Values from experiment

As measured, Si (acceptor, optical ionization energy, for Ga) is found to have a defect level above the valence band of 0.0723 eV.
As measured, SiC (R3m, 15R, acceptor, one of inequivalent lattice sites, for Ga) is found to have a defect level above the valence band of 0.305 eV.
As measured, Ge (double acceptor, doubly charged Cu2- level, for Cu) is found to have a defect level above the valence band of 0.32 eV.
As measured, Si (donor, p-type silicon, for Au) is found to have a defect level above the valence band of 0.33 eV.
Ge (acceptor, for B) was studied experimentally, and its defect level above the valence band equals 0.01 eV.
As measured, Ge (acceptor, 0/-, substitutional, for Au) is found to have a defect level above the valence band of 0.14 eV.
As measured, GaN (film, acceptor, activation energy in p-type films before irradiation, for Mg) is found to have a defect level above the valence band of 0.15 eV.
Si (acceptor, for Ga) was studied experimentally, and its defect level above the valence band equals 0.071 eV.
InP (film, Mn-doped p-type, OMVPE-grown, for Mn) was studied experimentally, and its defect level above the valence band equals 0.25 eV.
As measured, Ge (acceptor, first ionization level (E1), for Fe) is found to have a defect level above the valence band of 0.34 eV.
As measured, Ge (edge of dislocation valence band, deformed p-type crystal, for dislocation, 77 K) is found to have a defect level above the valence band of 0.1 eV.
Si (hole trap, for Cu) was studied experimentally, and its defect level above the valence band equals 0.2 eV.
Ge (acceptor, lower of two levels, for vacancy-oxygen pair) was studied experimentally, and its defect level above the valence band equals 0.27 eV.
As measured, Si (double donor, interstitial Mn; activation energy, capture cross-section is temperature-dependent, for Mn) is found to have a defect level above the valence band of 0.27 eV.
Si (labelled A (hole trap), implanted impurity, for Cu) was studied experimentally, and its defect level above the valence band equals 0.21 eV.
Si (double donor, substitutional, for Pd) was studied experimentally, and its defect level above the valence band equals 0.08 eV.
GaN (acceptor, -/0 transition level, C on N site, for C) was studied experimentally, and its defect level above the valence band equals 0.916 eV.
As measured, Si (dominant level in p-type, for Pt) is found to have a defect level above the valence band of 0.42 eV.
Ge (acceptor, lower level, alternative measurement, for Ni) was studied experimentally, and its defect level above the valence band equals 0.2 eV.
GaAs (degenerate Ge-doped n-type layers grown from gold-rich melt, for Au-Ge complex) was studied experimentally, and its defect level above the valence band equals 0.16 eV.
GaN (one of four reported levels, for Zn) was studied experimentally, and its defect level above the valence band equals 1.2 eV.
As measured, Si (acceptor, atomic configuration uncertain, for Cu) is found to have a defect level above the valence band of 0.2 eV.
Si (single donor level, p-type Cz, irradiated, for divacancy) was studied experimentally, and its defect level above the valence band equals 0.19 eV.
GaAs (for Ga vacancy, 5 K) was studied experimentally, and its defect level above the valence band equals 0.81 eV.
CdS (isoelectronic hole trap, for Te) was studied experimentally, and its defect level above the valence band equals 0.19 eV.
Si (double donor, interstitial, activation energy, for Mn) was studied experimentally, and its defect level above the valence band equals 0.27 eV.
Sn (α, acceptor, for Al) was studied experimentally, and its defect level above the valence band equals 0.005 eV.
Ge (acceptor, for Ga) was studied experimentally, and its defect level above the valence band equals 0.0104 eV.
As measured, ZnSe (F-43m, zinc blende, acceptor, for Cu) is found to have a defect level above the valence band of 0.75 eV.
InP (for Zn) was studied experimentally, and its defect level above the valence band equals 0.048 eV.
CdS (isoelectronic hole trap on S site, approximate, from thermal quenching of emission, for Te) was studied experimentally, and its defect level above the valence band equals 0.2 eV.
Si (donor, for Au-Mn pair) was studied experimentally, and its defect level above the valence band equals 0.57 eV.